Reported measurements

- Pd0.36Au0.42Ag0.22 (partial (direct) coefficient in ternary alloy, Pd as dependent component, for Au, 1393 K): diffusion coefficient (measured) 1.29e-09 cm²/s
- Cu2O (for S, 1273 K): diffusion coefficient (measured) 8.9e-09 cm²/s
- Ge (for Cu, 923 K): diffusion coefficient (measured) 4e-05 cm²/s
- Fe (Armco iron, gas carburizing, for C, 1223 K): diffusion coefficient (measured) 1.18e-07 cm²/s
- SiO2 (amorphous, for H+, 1273 K): diffusion coefficient (measured) 0.001 cm²/s
- U0.05Zr0.95 (polycrystal, for Zr, 1323 K): diffusion coefficient (measured) 4.2e-09 cm²/s
- CdS (for Cl, 1073 K): diffusion coefficient (measured) 3e-10 cm²/s
- SiO2 (amorphous, for He, 298 K): diffusion coefficient (measured) 2.4e-08 cm²/s
- Fe (fcc, for C, 1173 K): diffusion coefficient (measured) 5.9e-08 cm²/s
- Cr2O3 (lattice diffusion, pO2 = 10^4 Pa, for Cr, 1173 K): diffusion coefficient (measured) 4.9e-17 cm²/s
- SiC (for Be, 2573 K): diffusion coefficient (measured) 1e-07 cm²/s
- Fe (Fm-3m, γ, dilute solid solution, for Mn, 1373 K): diffusion coefficient (measured) 2e-11 cm²/s
- NH4NO3 (solid, at the melting point, high-temperature phase (398-443 K), for NH4): diffusion coefficient (measured) 2e-08 cm²/s
- Fe (γ, for N, 1223 K): diffusion coefficient (measured) 6.5e-08 cm²/s
- Pb (chemical diffusion, 3.0 at.% Mg, for Mg, 523 K): diffusion coefficient (measured) 1.1e-09 cm²/s